As measured, In2Se3 (α, hexagonal) is found to have a band gap of 1.2 eV.
Cs2Au2Cd2S4 (orthorhombic) was studied experimentally, and its band gap equals 3.1 eV.
As measured, AgBr (Fm-3m, NaCl structure, indirect) is found to have a band gap of 2.7 eV.
Al0.476In0.524As (direct, lattice matched to InP, 1.5 K) was studied experimentally, and its band gap equals 1.5 eV.
ZrO2 (film, ALD film, photoconductivity threshold) was studied experimentally, and its band gap equals 5.4 eV.
As measured, SiC (F-43m, 3C, indirect, cryogenic temperature) is found to have a band gap of 2.4 eV.
ZnSe (direct) was studied experimentally, and its band gap equals 2.8 eV.
As measured, CdSe (P63mc, wurtzite) is found to have a band gap of 1.7 eV.